- NaNO2: melting point (lab-measured) 554.6 K
- Mo (bcc): melting point (lab-measured) 2873 K
- AlN: melting point (lab-measured) 3025 K
- Ti5Si3: melting point (lab-measured) 2394 K
- HgSe: melting point (lab-measured) 1070 K
- S (monoclinic, DSC peak temperature, heating at 20 K/min): melting point (lab-measured) 389 K
- Zn3P2 (P42/nmc, tetragonal): melting point (lab-measured) 1466 K
- GaTe: melting point (lab-measured) 1121 K